composition & method & density [g/cm³] \\
\hline
Fe0.92O (wustite, 298 K) & experiment & 5.681 \\
Fe3O4 (Fd-3m, magnetite, 298 K) & experiment & 5.206 \\
Ta4.5Si & experiment & 12.86 \\
LiAl(SiO3)2 (spodumene, mean specific gravity of gem material) & experiment & 3.18 \\
LiAlSi2O6 (spodumene, natural gem, from specific gravity) & experiment & 3.18 \\
S (monoclinic) & experiment & 1.99 \\
CaV6O16(H2O)3 (metahewettite, partly dehydrated metahewettite) & experiment & 2.94 \\
(NH4)2TeCl6 (Fm-3m, K2PtCl6 type, 293 K) & experiment & 2.354 \\
Ni2MnGa (Fm-3m, powder, L2_1, X-ray density from cell with a = 5.823 A) & experiment & 8.14 \\
LiAl(PO3)4 (orthorhombic, calculated from X-ray cell) & experiment & 2.541 \\
Rb (Im-3m, bcc, 293 K) & experiment & 1.53 \\
C (amorphous, film, evaporated carbon, 0% sp3, hydrogen-free) & experiment & 1.9 \\
PbSO4 (anglesite, given as specific gravity) & experiment & 6.2 \\
RhBi2 (α) & experiment & 11.94 \\
Bi (hexagonal, printed as specific gravity) & experiment & 9.8 \\
Pu2C3 (body-centred cubic) & experiment & 12.7 \\
Ca3Fe2Si3O12 (Ia-3d, andradite, garnet, 96 mol% andradite, 298 K) & experiment & 3.836 \\
KAlSi2O6 (leucite, tetragonal, 298 K) & experiment & 2.469 \\
Pr2Fe14B (tetragonal) & experiment & 7.43 \\
MgTh(NO3)6(H2O)8 (P21/c) & experiment & 2.39 \\
Cu (wire, given as specific gravity) & experiment & 8.9 \\
MgAlBO4 (sinhalite, specific gravity) & experiment & 3.48 \\
MgSiP2 (chalcopyrite) & experiment & 2.296 \\
NH4HF2 (orthorhombic) & experiment & 1.5 \\
PO2 (296 K) & experiment & 2.54 \\
SrPuO4 (rhombohedral) & experiment & 7.72 \\
P (P4 molecular solid, 298 K) & experiment & 1.82 \\
MnO2 (P42/mnm, rutile) & experiment & 5.026 \\
Al2Sb2I12 (monoclinic, calculated from X-ray cell) & experiment & 4.39 \\
ZrO2 (tetragonal, theoretical (X-ray) density) & experiment & 6.1 \\
Ge (cubic (FCC lattice)) & experiment & 5.324 \\
Al2(PO4)F2(OH)(H2O)7 (fluellite, orthorhombic, calculated from X-ray cell) & experiment & 2.16 \\